Experimental results

| composition | unit cell, measured |
|---|---|
| Ba3Yb4O9 | a = 6.033 Å, c = 24.845 Å |
| RbCl (Fm-3m, rock salt, 298 K) | a = 6.54 Å |
| CsNiBr3 (hexagonal, doubled cell with c = 12.48 A) | a = 7.49 Å |
| Th2Zn (I4/mcm, C16) | a = 7.614 Å, c = 5.658 Å |
| CeCu2In (Fm-3m, MnCu2Al type) | a = 6.785 Å |
| Pr2O2SO4 (powder, orthorhombic) | b = 4.146 Å |
| Na0.325Ca0.675Al1.675Si2.325O8 (plagioclase, triclinic, synthesized 30 C below solidus) | a = 8.174 Å, b = 12.869 Å, c = 7.095 Å |
| TiFe2 (P63/mmc, C14) | a = 4.77 Å, c = 7.75 Å |
| CoMnVAl (F-43m, powder, Y structure, 300 K) | a = 5.804 Å |
| VO2 (P42/mnm, rutile, high-temperature, 360 K) | a = 4.555 Å |
| Rh0.808W0.192 (P63/mmc, hcp, quenched from 1200 C) | a = 2.708 Å, c = 4.328 Å |
| Sr0.67Pt3B2 (hexagonal Ba0.67Pt3B2 type) | a = 6.092 Å, c = 5.184 Å |
| SrBi4Ti4O15 (film, m = 4 bismuth-layer structure, c-axis oriented 400 nm film on MgO (001)) | c = 41.89 Å |
| ZrAl (TlI type, Amma setting) | a = 4.266 Å, b = 3.353 Å, c = 10.866 Å |
| RhSb3 (CoAs3 type) | a = 9.232 Å |
| B (R-3m, β-rhombohedral, hexagonal cell) | a = 10.96 Å, c = 23.78 Å |
| Pu (Fm-3m, fcc, high-temperature phase, above 320 C) | a = 4.637 Å |
| Ti32Mn59V5Zr4 (P63/mmc, C14 Laves) | a = 4.86 Å, c = 7.959 Å |
| Lu2Ni15B9 (298 K) | a = 15.829 Å, b = 11.544 Å, c = 11.179 Å |
| VCl2 (powder, rhombohedral, hexagonal axes) | a = 3.6 Å, c = 17.5 Å |
| MoTe2 (monolayer, 1T', epitaxial on Bi2Te3, compressively strained) | a = 3.3 Å, b = 6.1 Å |
| ThCu3Mn2Fe2O12 (Im-3, CaCu3Mn4O12 type) | a = 7.403 Å |
| ZnWO4 | a = 4.693 Å, b = 5.721 Å, c = 4.928 Å |
| AgIn3Te5 (F-43m, sphalerite) | a = 6.248 Å |